| formula | linear thermal expansion coefficient [10⁻⁶/K], measured |
|---|---|
| Zn (in the basal plane, 293 K) | 12.6 |
| Sb (100 K) | 9.1 |
| Mg (polycrystal, hot-extruded, 0.12% porosity) | 29.1 |
| NaCl (cubic, 298 K) | 39.7 |
| Ta (polycrystal, 83 to 293 K) | 6.2 |
| Ti (polycrystal, isostatically pressed and sintered powder, 95-98% dense, 773 K) | 9.59 |
| Gd3Ga5O12 (Ia-3d, garnet, 300 K) | 9.5 |
| Y (P63/mmc, α, hcp, along c, 300 K) | 19.2 |
| TiN (cubic) | 9.3 |
| Al (film, approximate) | 25 |
| Mg | 26.3 |
| Mo2C (along c) | 9.3 |